Values from experiment

Q: What bond length has been measured for PbF2 (Fm-3m, fluorite, for Pb-F)?
A: 2.58 Å.

Q: What bond length has been measured for CoS2 (Pa-3, pyrite, for S-S)?
A: 2.124 Å.

Q: What bond length has been measured for ZnF2 (mean metal-anion distance, for Zn-F)?
A: 2.03 Å.

Q: What bond length has been measured for KNCS (for N-C)?
A: 1.15 Å.

Q: What bond length has been measured for BaFe12O19 (M-type hexaferrite, Fe 4f1 site to O2, for Fe-O)?
A: 1.894 Å.

Q: What bond length has been measured for ZrS3 (P21/m, ZrSe3 type, monoclinic, shortest anion-anion pair, for S-S)?
A: 2.089 Å.

Q: What bond length has been measured for N2O4 (cubic, for N-N, 20 K)?
A: 1.7561 Å.

Task: give the experimental result for InAs (zinc blende, for In-As).
Answer: bond length 2.62 Å

Task: give the experimental result for Mg2SiO4 (Pnma, forsterite, Si-O(1) bond, uncorrected for thermal motion, for Si-O, 1873 K).
Answer: bond length 1.623 Å

Task: give the experimental result for PtAs2 (Pa-3, pyrite type, for Pt-As, 298 K).
Answer: bond length 2.494 Å

Q: What bond length has been measured for U3O8(OH)2 (short uranyl bond, pentagonal bipyramidal U site, for U-O)?
A: 1.76 Å.

Task: give the experimental result for Ho2O3 (Ia-3, Tl2O3 type, for Ho-O).
Answer: bond length 2.25 Å